Si (neutral-vacancy component only, for Sb) by measurement -> activation energy of diffusion 3.65 eV
InSb (for Cd, 715 to 792 K) by measurement -> activation energy of diffusion 0.52 eV